Values from experiment

compound, source, density [g/cm³]
"SiO2 (quartz, 273 K)", experimental, 2.68
"C (graphite, whisker, from specific gravity)", experimental, 2.25
Mo2C (hexagonal close-packed), experimental, 9.18
K2Zn6Si4O15, experimental, 3.68
"NiFe2O4 (Fd-3m, inverse spinel)", experimental, 5.368
LiAlSi2O6 (kunzite (spodumene)), experimental, 3.18
"Si3N4 (P31c, α, calculated from lattice constants)", experimental, 3.184
Na3MgCl(CO3)2 (northupite), experimental, 2.4
Cr2O3 (corundum), experimental, 5.21
"Rh50Al43Cu7 (Pm-3m, CsCl-type B2)", experimental, 8.5
"V2O3 (R-3c, karelianite, corundum type, X-ray density)", experimental, 5.016
"InN (P63mc, wurtzite, 300 K)", experimental, 6.813